In the laboratory, GaN (approximate) shows an electron affinity of 4.1 eV.
According to lab measurements, Cs3Sb (p-type, approximate) has an electron affinity of 0.4 eV.
According to lab measurements, Ga2O3 (C2/m, β, unintentionally doped) has an electron affinity of 4 eV.
In the laboratory, AlSb (F-43m, zincblende, 300 K) shows an electron affinity of 3.6 eV.
According to lab measurements, Si (300 K) has an electron affinity of 4 eV.
In the laboratory, ZnSe shows an electron affinity of 4.1 eV.
In the laboratory, ZnGeP2 shows an electron affinity of 3.6 eV.
In the laboratory, AlN shows an electron affinity of 2 eV.
In the laboratory, GaAs ((110) face, cleaved surface, from ionisation energy minus band gap, 298 K) shows an electron affinity of 4.1 eV.
In the laboratory, InP shows an electron affinity of 4.5 eV.
In the laboratory, CdTe (F-43m, zinc blende) shows an electron affinity of 4.3 eV.
According to lab measurements, BeO has an electron affinity of 1.5 eV.
According to lab measurements, Cs2O has an electron affinity of 0.6 eV.